Values from experiment

composition & method & reflectance [%] \\
\hline
Mg (at 630 nm) & experiment & 93.5 \\
CuS (P63/mmc, at 420 nm, covellite, maximum) & experiment & 30 \\
PtCu (at 480 nm, rhombohedral mineral, R1 of anisotropic section) & experiment & 58.9 \\
GaAs (at 250 nm, 298 K) & experiment & 63 \\
Bi (at 546 nm) & experiment & 66.7 \\
Fe2TiO5 (pseudobrookite, visible white light, no single wavelength) & experiment & 15 \\
CuS (covellite, white light (3050 K source), relative to pyrite 54.5%, mean over orientations, 298 K) & experiment & 14.5 \\
AuAgTe4 (at 700 nm, sylvanite, minimum) & experiment & 55 \\
Co (at 1500 nm) & experiment & 75 \\
Cr2O3 (at 470 nm, eskolaite, in the basal plane) & experiment & 22 \\
Tl3AsS3 (R3m, at 470 nm, ellisite) & experiment & 31.7 \\
Ag (film, at 600 nm, fresh vacuum-deposited surface) & experiment & 98.1 \\
Ag (film, at 400 nm) & experiment & 95.6 \\
CuFeS2 (I-42d, chalcopyrite, green light) & experiment & 41.5 \\
W (at 632 nm) & experiment & 52 \\
Rh (at 450 nm) & experiment & 78 \\
As2S3 (P21/c, at 580 nm, orpiment, R1, lower polarised reflectance) & experiment & 19.7 \\
As8S9 (P2/c, at 600 nm, alacranite, R1, lower of two polarisations) & experiment & 13.5 \\
FeS2 (Pnnm, at 400 nm, marcasite, R2, higher of two polarisations, polished section) & experiment & 45.1 \\
Al (at 546 nm) & experiment & 91.6 \\
FeS2 (Pa-3, at 540 nm, pyrite) & experiment & 51.4 \\
Ir (at 550 nm) & experiment & 70 \\
CdS (P63mc, at 580 nm, greenockite, polished section) & experiment & 18.7 \\
Cu2O (at 540 nm, cuprite) & experiment & 26 \\